Reported measurements

[lab-measured] Br (Cl type, oC8, solid, low temperature): unit cell = a = 6.68 Å, b = 4.49 Å, c = 8.74 Å
[lab-measured] Ca2N (R-3m, anti-CdCl2 type): unit cell = a = 3.64 Å